| formula | linear thermal expansion coefficient [10⁻⁶/K], measured |
|---|---|
| Au (298 K) | 14 |
| WC (hexagonal, approximate) | 5.5 |
| Al2O3 (R-3c, α, along c, 298 to 1273 K) | 9 |
| Ge | 5 |
| U3Si (body-centred tetragonal, 293 to 1023 K) | 18 |
| Ni3Nb (373 K) | 13 |
| BaCo0.4Fe0.4Zr0.2O3 (oxygen-nonstoichiometric (3-δ), may include chemical expansion, 573 to 973 K) | 22 |
| CaO (298 to 1073 K) | 14 |
| SbSI (along c, 300 K) | 15 |
| ThO2 | 10 |
| Ti3AlC2 (312 MAX phase, along a) | 8.3 |
| Al (piping material, 294 to 478 K) | 24 |
| Fe82B18 (amorphous, stress relieved at 620 K, 200 K) | 4.5 |
| Al (polycrystal, cast, 99.7% Al, 293 to 373 K) | 24 |
| Mg2Al4Si5O18 (ceramic, cordierite, textured, extruded from talc and kaolin, fired at 1400 C, along extrusion direction, 298 to 1273 K) | 0.7 |
| SrZr4P6O24 (NaZr2P3O12 (NZP) type, along a) | 3.6 |